Values from experiment

| formula | melting point [K], lab-measured |
|---|---|
| SiI4 | 395 |
| NiAl2O4 | 2383 |
| PtF5 | 353.15 |
| POFBr2 | 155.8 |
| MgAl2O4 | 2409 |
| FeO (wustite, nominal composition) | 1652 |
| Cd (hexagonal) | 594.3 |
| RuSc (Pm-3m, B2) | 2473 |